Laboratory data

Ag (crystal-vapor, generally at elevated temperature) by measurement -> mean surface energy 1.14 J/m²